Laboratory data

As measured, MnWO4 (huebnerite) is found to have a density of 7.15 g/cm³. As measured, Si3N4 (reinforcement particles) is found to have a density of 3.18 g/cm³. Zn2(AsO4)(OH) (Pnnm, adamite, natural, Thasos, near-pure analysis) was studied experimentally, and its density equals 4.484 g/cm³. As measured, LiFePO4 is found to have a density of 3.6 g/cm³. NiAl (Pm-3m, B2, approximate) was studied experimentally, and its density equals 5.9 g/cm³. ErBe13 was studied experimentally, and its density equals 3.543 g/cm³. As measured, Co (hexagonal, 73 K) is found to have a density of 8.9208 g/cm³. As measured, Pt0.851Ni0.149 is found to have a density of 20 g/cm³. As measured, AlO(OH) (boehmite) is found to have a density of 3.01 g/cm³. As measured, FeSiO3 (pyroxene (ferrosilite)) is found to have a density of 3.99 g/cm³. As measured, BaS3 is found to have a density of 3.94 g/cm³. As measured, Ca2Mn2B4O7(OH)6 (Pbam, roweite) is found to have a density of 2.935 g/cm³. Nd2PbSe4 (α, cubic, calculated from X-ray cell) was studied experimentally, and its density equals 7.69 g/cm³. K2CuF4 (tetragonal, X-ray density, 298 K) was studied experimentally, and its density equals 3.31 g/cm³. As measured, Pb (cubic) is found to have a density of 11.3 g/cm³. As measured, Mg(ClO4)2(H2O)6 (Pmn21) is found to have a density of 1.98 g/cm³.